Laboratory data

In the laboratory, CdO (Fm-3m, rocksalt, 300 K) shows a unit cell of a = 4.69 Å. In the laboratory, Na4Sn2Ge4O12(OH)4 (triclinic cell) shows a unit cell of a = 5.78 Å, b = 11.62 Å, c = 5.55 Å. According to lab measurements, LaOF (powder, α (cubic), 973 K) has a unit cell of a = 5.84 Å. According to lab measurements, La2CuO4 (orthorhombic, vacuum annealed 250 C, oxygen-deficient, 10 K) has a unit cell of a = 5.33 Å. In the laboratory, LaNi5H0.5 (powder, hydrogen solid solution, ammonia-treated at 150 C) shows a unit cell of a = 5.01 Å, c = 3.99 Å. According to lab measurements, PtCu (rhombohedral mineral) has a unit cell of a = 10.71 Å, c = 13.19 Å. According to lab measurements, Sr (Fm-3m, fcc, 99.9% pure, sublimed) has a unit cell of a = 6.08 Å. According to lab measurements, Al18Si12N8O39 (X-phase, triclinic, triclinic cell, alpha 99.2, beta 90.1, gamma 124.30 deg) has a unit cell of a = 11.2 Å, b = 9.69 Å. In the laboratory, BaCO3 (witherite) shows a unit cell of b = 8.9 Å, c = 5.31 Å. According to lab measurements, Li2Nb24O61 (monoclinic) has a unit cell of a = 44.79 Å, b = 3.81 Å, c = 28.38 Å. According to lab measurements, Pr0.7Sr0.3Co0.2Fe0.4Al0.4O3 (ceramic, cubic perovskite, oxygen content 3-delta, 298 K) has a unit cell of a = 3.81 Å. In the laboratory, SmNiGe3 shows a unit cell of a = 21.66 Å, b = 4.1 Å, c = 4.09 Å. According to lab measurements, BaS2O3(H2O) has a unit cell of a = 7.39 Å, b = 20.05 Å, c = 7.19 Å. In the laboratory, NH4Cl (Fm-3m, β, NaCl type) shows a unit cell of a = 6.55 Å. According to lab measurements, Ba2SnO4 has a unit cell of a = 4.13 Å, c = 13.27 Å. In the laboratory, PuBe13 (Fm-3c, NaZn13 type) shows a unit cell of a = 10.28 Å. According to lab measurements, CaIr4Sb11Sn (Im-3, filled skutterudite) has a unit cell of a = 9.27 Å. In the laboratory, TiN (Fm-3m, NaCl type, at 50 at.% N) shows a unit cell of a = 4.24 Å. According to lab measurements, MoS2 (R3m, 3R, natural 2H+3R mixed-polytype sample) has a unit cell of a = 3.16 Å, c = 18.36 Å. In the laboratory, Mn (cubic complex) shows a unit cell of a = 8.91 Å. In the laboratory, DyBa2Cu3O6.25 (P4/mmm, oxygen-deficient perovskite, 298 K) shows a unit cell of a = 3.87 Å, c = 11.81 Å. In the laboratory, Cu2ZnSiS4 (orthorhombic) shows a unit cell of a = 7.44 Å. According to lab measurements, MoC (γ' hexagonal (B_i)) has a unit cell of a = 2.93 Å. In the laboratory, TiCu3 (β, A20, phase stable above about 600 C) shows a unit cell of a = 2.58 Å, b = 4.53 Å, c = 4.35 Å. In the laboratory, Mg2Al4Si5O18 (cordierite) shows a unit cell of a = 17.08 Å, b = 9.73 Å, c = 9.36 Å. In the laboratory, K2NaBi(NO2)6 (J2_1 or related structure) shows a unit cell of a = 10.88 Å. In the laboratory, CrB2 (P6/mmm, C32) shows a unit cell of a = 2.97 Å. According to lab measurements, BeCu (γ″, monoclinic, intermediate phase during precipitation) has a unit cell of a = 2.54 Å, b = 2.54 Å, c = 3.24 Å. According to lab measurements, U6Mn (I4/mcm, D2c) has a unit cell of a = 10.31 Å, c = 5.25 Å. In the laboratory, Cd2(NH4)2(SO4)3 (langbeinite, 298 K) shows a unit cell of a = 10.35 Å. In the laboratory, ThP (Fm-3m, rock-salt) shows a unit cell of a = 5.82 Å. In the laboratory, CaSO4(H2O)2 (gypsum, I2/a cell) shows a unit cell of b = 15.19 Å.